Na0.7K0.3Cl | measured | unit cell a = 5.857 Å
Li6P6O18(H2O)5 | measured | unit cell a = 9.49 Å, b = 8.069 Å, c = 7.81 Å